Values from experiment

In the laboratory, LiAlSi2O6 (β spodumene, 298 K) shows a formation enthalpy of -723.4 kcal/mol.

According to lab measurements, Mn3O4 has a formation enthalpy of -324.9 kcal/mol.